{"formula": "CsPr(SO4)2 (Pnna, orthorhombic, directly measured density)", "source": "lab-measured", "density [g/cm³]": 4.2}
{"formula": "Fe (99.98% pure)", "source": "lab-measured", "density [g/cm³]": 7.8}
{"formula": "ZnS (Ag- or Cu-activated)", "source": "lab-measured", "density [g/cm³]": 4.1}
{"formula": "AlN (ceramic, substrate ceramic)", "source": "lab-measured", "density [g/cm³]": 3.28}